Experiment gives AlF3 (R-3c, powder, α, 2p, charge reference C 1s 285 eV, for Al) a core-level binding energy of 76.7 eV. Experiment gives NaI (5s, for I) a core-level binding energy of 15.8 eV. Experiment gives Mg (2p, for Mg) a core-level binding energy of 49 eV. Experiments find that Si ((001) face, 4e+19 carriers per cm³, 2p3/2, p+ type, water-saturated 2x1 surface, includes surface band bending, for Si) has a core-level binding energy of 99.02 eV.